Measurements on Ba0.075Sr0.025Yb0.1Co4Sb12 (Im-3, polycrystal, filled skutterudite, 99.4% dense, ball milled and hot pressed, 298 K) yield a transverse speed of sound of 2.8 km/s.
Measurements on K (quasi-isotropic, 298 K) yield a transverse speed of sound of 0.97 km/s.